Laboratory data

- Ho0.5Tb0.5 (planar ferromagnet, helical at higher temperature): magnetic order (experimental) ferromagnetic
- Cu0.9Co0.1Fe1.1Al0.9O4 (ceramic, spinel, 298 K): magnetic order (experimental) ferrimagnetic
- NpC (Fm-3m, NaCl type): magnetic order (experimental) ferromagnetic
- Ni2MnGa (Fm-3m, L2_1): magnetic order (experimental) ferromagnetic
- CeMn2Ge2: magnetic order (experimental) ferromagnetic
- Sn0.9911Mn0.0089Te (Fm-3m, 1e+21 carriers per cm³, NaCl type, p-type, Sn-rich solid solution): magnetic order (experimental) ferromagnetic
- UAs2 (P4/nmm, ZrSiS type): magnetic order (experimental) antiferromagnetic
- CaMn2O4: magnetic order (experimental) antiferromagnetic
- Fe0.945O (wüstite): magnetic order (experimental) antiferromagnetic
- CoPt (Fm-3m, A1 (disordered fcc)): magnetic order (experimental) ferromagnetic
- K6Eu2Ga10Ge36 (type-I clathrate): magnetic order (experimental) ferromagnetic
- KNi0.75Mn0.25F3 (nominal composition): magnetic order (experimental) antiferromagnetic